Values from experiment

| formula | melting point [°C], measured |
|---|---|
| Y5Ge3 | 1800 |
| Al (Fm-3m, fcc, 99.996% purity) | 660 |
| Co2B | 1280 |
| K3Na(SO4)2 | 940 |